composition & method & thermal conductivity [W/(cm K)] \\
\hline
ThO2 (1200 K) & experiment & 0.033 \\
C (Fd-3m, diamond, type IIa, highest quality, 298 K) & experiment & 25 \\
GaP (F-43m, zincblende, 298 K) & experiment & 1.1 \\
AlN (P63mc, wurtzite, highest measured value, 300 K) & experiment & 2.85 \\
Os (hexagonal close packed, 298 K) & experiment & 0.876 \\
Al2O3 (R-3c, ruby, doped with 0.05% Cr, 77 K) & experiment & 10 \\
Cu (300 K) & experiment & 3.95 \\
CsI (296 K) & experiment & 0.0105 \\
Ga2O3 (β (monoclinic), along [010]) & experiment & 0.21 \\
C (graphite, in the basal plane, 1000 K) & experiment & 5.3 \\
Al (low temperature, purity-dependent, 4.2 K) & experiment & 26 \\
Y3Fe5O12 (zero field, 1.26 mm2 cross-section, along [210], 4.2 K) & experiment & 0.05 \\
ZnSO4(H2O)7 (0.25 wt% FeSO4·7H2O impurity, second cooling run, 21.2 K) & experiment & 0.258 \\
Cu (99.999+% pure, 900 K) & experiment & 3.64 \\
SiC (P63mc, 4H, undoped, 298 K) & experiment & 3.7 \\
C (Fd-3m, polycrystal, diamond, CVD, 0.5 mm thick, 30 um grains, 298 K) & experiment & 19.5 \\